Task: give the experimental result for Pd (fcc).
Answer: heat capacity 25.89 J/(mol K)

Q: What heat capacity has been measured for SnO2 (cassiterite)?
A: 52.8 J/(mol K).